| composition | Young's modulus [GPa], experimental |
|---|---|
| Cu (polycrystal, commercial purity C11000, 200 K) | 114 |
| Al (bulk value) | 69 |
| B (fibre, along its axis) | 400 |
| Cu (polycrystal, cold-rolled textured sheet, in sheet plane, along 45 deg to rolling direction) | 107 |
| Fe | 223 |
| SiO2 (amorphous, fused silica, fibre, tensile modulus) | 70 |
| TaB2 (ceramic, extrapolated to zero porosity, 298 K) | 478 |
| SiO2 (amorphous, pure silica glass fibre) | 69 |
| Cd | 69.6 |
| Si3N4 (ceramic, hot isostatically pressed) | 320 |
| Si (nanobeam about 255 nm thick, about 20% uncertainty, along [110], 298 K) | 182 |
| Al2O3 | 376.1 |
| Cu (polycrystal, average value) | 120 |
| Fe | 213.78 |
| Co (polycrystal, sintered and forged, 99.9% Co, 770 K) | 176 |
| Si3N4 (ceramic, hot isostatically pressed) | 310 |
| Ni (polycrystal, magnetically saturated at 540 Oe, without internal stresses) | 221.5 |
| Pt | 173 |
| Ta (300 K) | 183.1 |
| Be (873 K) | 290 |
| SiC (ceramic, sintered with Al2O3 additive, commercial beta-SiC powder, 1673 K) | 376 |
| Ti4AlN3 | 310 |
| Ag ((111) face, in-plane modulus of (111) plane, from elastic compliances) | 83.5 |
| Ti0.834Nb0.145Al0.021N (film, arc-deposited coating under residual compressive stress, 298 K) | 402 |
| Mo (293 K) | 317 |
| KAlSi3O8 (orthoclase, natural mineral) | 63 |
| V (Im-3m, bcc, 873 K) | 120 |
| In (tetragonal, 293 K) | 12.74 |
| Mo (bcc, 298 K) | 336.3 |
| H2O (polycrystal, ice, columnar S2 ice, perpendicular to long direction of grains, 268 K) | 9.94 |
| Ti3SiC2 (polycrystal, individual grains, load parallel to basal planes, in the basal plane) | 302 |
| Fe (α, bcc) | 211.4 |